Laboratory data

Experiment gives LiF (at 199 nm, 293 K) a refractive index of 1.4.
Experiments find that MnSO4(H2O)4 (monoclinic, single value listed) has a refractive index of 1.5.
Experiments find that ZnSe (at 1064 nm) has a refractive index of 2.5.
Experiments find that CaTiSiO5 (at 589 nm, titanite, greatest principal value) has a refractive index of 2.
Experiments find that CdF2 (at 11000 nm) has a refractive index of 1.4.
Experiment gives NaCl (at 514.5 nm) a refractive index of 1.5.
Experiment gives Li3PO4 (Pnma, at 589 nm, orthorhombic (S1_2), middle principal value) a refractive index of 1.6.
Experiment gives GaSe (at 1060 nm, along c, 293 K) a refractive index of 2.6.
Experiment gives CaAl18(PO4)12(OH)20(H2O)28 (at 589 nm, matulaite, single value) a refractive index of 1.6.
Experiments find that Mo (at 633 nm) has a refractive index of 3.7.
Experiments find that LiNbO3 (at 589 nm, synthetic crystal, greatest principal value) has a refractive index of 2.3.
Experiments find that CdS (at 589 nm, greenockite) has a refractive index of 2.5.
Experiments find that AgCl (long-wavelength electronic limit n_inf, extrapolated) has a refractive index of 2.
Experiment gives Ca3Fe2(SiO4)3 (Ia-3d, at 589 nm, andradite, natural gem mineral) a refractive index of 1.9.
Experiment gives InP (at 2000 nm, 77 K) a refractive index of 3.1.
Experiment gives Cs2Cd(SO4)2(H2O)6 (at 434 nm, monoclinic, greatest principal value) a refractive index of 1.5.
Experiments find that Ta2O5 (film, at 632.8 nm, sputtered Ta oxidised in O2 at 500 C) has a refractive index of 2.2.
Experiment gives K6Gd4(SO4)9(H2O)8 (C2/c, at 488 nm, monoclinic, middle principal value, 298 K) a refractive index of 1.6.
Experiment gives Ag (film, at 950 nm, evaporated on glass, annealed or aged) a refractive index of 0.11.
Experiments find that KCl (Fm-3m, at 656.3 nm, sylvite, 291 K) has a refractive index of 1.5.
Experiments find that CuGaSe2 (at 810 nm, at 1.53 eV) has a refractive index of 3.
Experiment gives TeO2 (at 589 nm, along c) a refractive index of 2.4.
Experiments find that CuO (at 589 nm, tenorite, monoclinic, middle principal value) has a refractive index of 2.6.
Experiments find that LiH2PO3 (at 435 nm, middle principal value) has a refractive index of 1.6.
Experiment gives K4Cd2(SO4)4(H2O)3 (at 589 nm) a refractive index of 1.5.
Experiments find that ZnS (zincblende, 300 K) has a refractive index of 2.4.
Experiments find that CdTe (long-wavelength limit, n infinity) has a refractive index of 2.7.
Experiments find that SiO2 (amorphous, at 195 nm, 293 K) has a refractive index of 1.6.
Experiment gives ZnO (298 K) a refractive index of 2.
Experiment gives B (middle principal value) a refractive index of 3.1.
Experiments find that NaCl (at 2000 nm, rock salt) has a refractive index of 1.5.
Experiment gives KBr (at 486 nm) a refractive index of 1.6.